Experimental results

In the laboratory, TiO2 (rutile, approximate, 298 K) shows a static permittivity of 110. In the laboratory, YBa2SnO5.5 (at 1 MHz) shows a static permittivity of 10. In the laboratory, PbTe (bulk, 300 K) shows a static permittivity of 412. According to lab measurements, P (violet, monoclinic, at 0.1 MHz) has a static permittivity of 6.4.